{"formula": "Si (for Na, 800 to 1100 K)", "source": "measured", "diffusion prefactor D0 [cm²/s]": 0.0016}
{"formula": "Si (doubly negative defect component, equilibrium, for P)", "source": "measured", "diffusion prefactor D0 [cm²/s]": 44.2}
{"formula": "Cu (for Nb, 1080 to 1179 K)", "source": "measured", "diffusion prefactor D0 [cm²/s]": 2}
{"formula": "Ti (for W, 1173 to 1523 K)", "source": "measured", "diffusion prefactor D0 [cm²/s]": 0.0036}
{"formula": "Ti (Im-3m, β, for Mn, 1173 to 1523 K)", "source": "measured", "diffusion prefactor D0 [cm²/s]": 0.0061}
{"formula": "Fe (alpha (bcc), for C)", "source": "measured", "diffusion prefactor D0 [cm²/s]": 0.0062}
{"formula": "YPO4 (I41/amd, zircon structure, 3He, synthetic, for He)", "source": "measured", "diffusion prefactor D0 [cm²/s]": 13600}
{"formula": "Pb0.88Sn0.12 (for Ag)", "source": "measured", "diffusion prefactor D0 [cm²/s]": 0.022}
{"formula": "ZnO (for Al)", "source": "measured", "diffusion prefactor D0 [cm²/s]": 0.052}
{"formula": "Fe (δ, for P)", "source": "measured", "diffusion prefactor D0 [cm²/s]": 2.9}
{"formula": "Si (for C)", "source": "measured", "diffusion prefactor D0 [cm²/s]": 1.9}
{"formula": "Zr (polycrystal, β, for Be)", "source": "measured", "diffusion prefactor D0 [cm²/s]": 0.0833}
{"formula": "Fe (Im-3m, ferrite (bcc), from data below 75 C only, for N)", "source": "measured", "diffusion prefactor D0 [cm²/s]": 0.00126}
{"formula": "NaCl (intrinsic region, for Na, 879 to 994 K)", "source": "measured", "diffusion prefactor D0 [cm²/s]": 33.16}
{"formula": "Si (for Al, 1298 to 1448 K)", "source": "measured", "diffusion prefactor D0 [cm²/s]": 1.8}
{"formula": "Al0.9990Si0.0010 (polycrystal, for Zn, 673 to 837 K)", "source": "measured", "diffusion prefactor D0 [cm²/s]": 0.3}